According to lab measurements, CuBr (F-43m, sphalerite) has an elastic constant C11 of 44 GPa. According to lab measurements, NbN (film, epitaxial single-crystal film on MgO(001), from SAW dispersion inversion) has an elastic constant C11 of 556 GPa. According to lab measurements, Na0.396K0.005Mg0.537Ca0.550Fe0.072Cr0.022Ti0.007Mn0.001Al0.433Si1.971O6 (omphacite, hydrous, ~710 ppm water, 298 K) has an elastic constant C11 of 245 GPa. In the laboratory, BaF2 (cubic) shows an elastic constant C11 of 90 GPa.